Task: give the experimental result for Ge (double acceptor, (2-/-), substitutional, for Be).
Answer: defect level above the valence band 0.06 eV

Q: What defect level above the valence band has been measured for GaAs (acceptor, semi-insulating p-type; assigned to Cr3+ but more likely Cr2+, for Cr, 95 K)?
A: 0.77 eV.

Task: give the experimental result for GaP (acceptor, approximate, for Co).
Answer: defect level above the valence band 0.4 eV

Task: give the experimental result for Si (acceptor, shallow, for In).
Answer: defect level above the valence band 0.16 eV

Task: give the experimental result for Si (donor, planar (110) part-of-hexagonal-ring configuration, upper of two donor levels, for trivacancy).
Answer: defect level above the valence band 0.23 eV

Q: What defect level above the valence band has been measured for GaN (acceptor, -/0, N site, for C)?
A: 0.92 eV.

Task: give the experimental result for Si (double acceptor, first (neutral to singly negative) level, for Zn).
Answer: defect level above the valence band 0.31 eV

Q: What defect level above the valence band has been measured for GaAs (acceptor, deep, for Ni)?
A: 0.21 eV.

Q: What defect level above the valence band has been measured for SiC (film, 4H, deep boron (D-center), boron-vacancy complex, for B)?
A: 0.54 eV.

Task: give the experimental result for Si (second level, possibly a different pair structure, for Fe-Al pair).
Answer: defect level above the valence band 0.13 eV

Task: give the experimental result for Ge (acceptor, second of two levels, for Mn).
Answer: defect level above the valence band 0.42 eV

Task: give the experimental result for Si (acceptor, second of two levels, for Ni).
Answer: defect level above the valence band 0.76 eV

Task: give the experimental result for InSb (acceptor, for Zn).
Answer: defect level above the valence band 0.0091 eV

Task: give the experimental result for Si (donor, interstitial Fe, substitutional In, configuration 2, for Fe-In pair).
Answer: defect level above the valence band 0.15 eV

Task: give the experimental result for Si (Ni-related hole trap, silicided sample, for Ni).
Answer: defect level above the valence band 0.22 eV

Q: What defect level above the valence band has been measured for Ge (substitutional acceptor, -/2-, for Cu)?
A: 0.32 eV.